Laboratory data

- TbMn2 (Fd-3m, C15): magnetic order (measured) antiferromagnetic
- UCu3.5Fe1.5Al7 (polycrystal): magnetic order (measured) ferrimagnetic
- GdNi5 (hexagonal): magnetic order (measured) ferromagnetic
- NdP: magnetic order (measured) antiferromagnetic
- Cu2FeSnS4 (at low temperatures): magnetic order (measured) antiferromagnetic
- Fe2O3 (R-3c, haematite (α), with superimposed weak parasitic ferromagnetism): magnetic order (measured) antiferromagnetic
- Rb2CrCl3Br: magnetic order (measured) ferromagnetic
- Ce2Sb: magnetic order (measured) antiferromagnetic
- Fe70Cr10P13C7 (amorphous): magnetic order (measured) ferromagnetic
- Mn0.25NbS2 (4.2 K): magnetic order (measured) ferromagnetic
- MnPS3 (bulk): magnetic order (measured) antiferromagnetic
- DySb (in low-temperature tetragonal phase): magnetic order (measured) antiferromagnetic
- TmCo2Si2: magnetic order (measured) antiferromagnetic
- Dy1.2Mo6S8 (rhombohedral): magnetic order (measured) antiferromagnetic
- Y0.9Gd1.1Yb0.6La0.4Al0.6Fe4.4O12 (Ia-3d, garnet): magnetic order (measured) ferrimagnetic
- PbFe0.5Nb0.5O3 (with weak ferromagnetism around 10 K, B-site disordered): magnetic order (measured) antiferromagnetic
- DySb (Fm-3m, rocksalt, type II, low magnetic field): magnetic order (measured) antiferromagnetic
- Pd2ErSn (Fm-3m, Heusler, coexists with superconductivity): magnetic order (measured) antiferromagnetic
- NiO (distorted NaCl type): magnetic order (measured) antiferromagnetic
- Tb2Ru2O7 (Fd-3m, pyrochlore): magnetic order (measured) antiferromagnetic
- ErOs2Si2: magnetic order (measured) antiferromagnetic
- Pr0.5Sr0.5MnO3 (layered A-type): magnetic order (measured) antiferromagnetic
- Ni52Co3Fe18Ga27 (14M martensite): magnetic order (measured) ferromagnetic
- YCrO3 (powder, orthorhombic): magnetic order (measured) antiferromagnetic